Values from experiment

- Sb2Se3 (stibnite structure): density (experimental) 5810 kg/m³
- CrN (cubic): density (experimental) 6140 kg/m³